Experimental results

Task: give the experimental result for ZnSiP2.
Answer: electron mass 0.4 m_e

Task: give the experimental result for AlAs (X valley, transverse).
Answer: electron mass 0.22 m_e

Task: give the experimental result for Nd3S4 (298 K).
Answer: electron mass 2.7 m_e

Task: give the experimental result for ZnTe.
Answer: electron mass 0.11 m_e

Q: What electron mass has been measured for Cd3As2 (I41/acd, 2.3e+18 carriers per cm³, cyclotron mass at Fermi level, field along [001], Dirac semimetal, in the basal plane, 4.2 to 25 K)?
A: 0.047 m_e.

Q: What electron mass has been measured for BaSnO3 (Pm-3m, film, 7.6e+20 carriers per cm³, cubic perovskite, degenerate n-type, raised by nonparabolicity)?
A: 0.36 m_e.

Task: give the experimental result for AlSb (cubic (Td), longitudinal).
Answer: electron mass 1 m_e

Task: give the experimental result for GaAs (F-43m, zincblende, low temperature).
Answer: electron mass 0.0667 m_e

Task: give the experimental result for GaAs (n-type, n = 1e18 to 1e19 cm-3, 300 K).
Answer: electron mass 0.071 m_e

Q: What electron mass has been measured for InAs?
A: 0.021 m_e.

Task: give the experimental result for Si (average mass, 298 K).
Answer: electron mass 0.26 m_e

Q: What electron mass has been measured for Ge (longitudinal, 4 K)?
A: 1.64 m_e.

Task: give the experimental result for GaSb (F-43m, sphalerite, zone-centre minimum, 1 to 30 K).
Answer: electron mass 0.0412 m_e

Task: give the experimental result for InSb (approximate value).
Answer: electron mass 0.013 m_e

Task: give the experimental result for Ge (Fd-3m, diamond, transverse).
Answer: electron mass 0.083 m_e

Task: give the experimental result for Ge (Fd-3m, diamond, L-point minimum, longitudinal).
Answer: electron mass 1.64 m_e